Experiments find that Ti0.88Al0.12 (P63/mmc, α (hcp)) has a bulk plasmon energy of 17.3 eV.